Laboratory data

VN (300 K) was studied experimentally, and its thermal conductivity equals 0.18 W/(cm K).

ZnGeAs2 (300 K) was studied experimentally, and its thermal conductivity equals 0.11 W/(cm K).

As measured, Ag (at 273 or 293 K) is found to have a thermal conductivity of 4.3 W/(cm K).

As measured, Sn (70 K) is found to have a thermal conductivity of 0.96 W/(cm K).